{"formula": "AgBr (drift, 298 K)", "source": "experimental", "hole mobility [cm²/(V s)]": 1.1}